compound & method & unit cell \\
\hline
Ti50Zr35Ni15 (1/1 cubic approximant) & experiment & a = 14.32 Å \\
CoAs2 (Co-safflorite, deformed marcasite type, 299 K) & experiment & a = 5.049 Å, b = 5.872 Å, c = 3.127 Å \\